## PbCl2
Experimental results
heat of fusion: 21.88 kJ/mol